Laboratory data

As measured, CrN (film, nanocrystalline arc-PVD coating on steel, 298 K) is found to have a Young's modulus of 390 GPa. SrHfO3 (perovskite) was studied experimentally, and its Young's modulus equals 194 GPa. As measured, Al2O3 (continuous fibre, tensile, along fibre axis) is found to have a Young's modulus of 379 GPa. As measured, Ba8Cu5Ge41 (298 K) is found to have a Young's modulus of 93 GPa.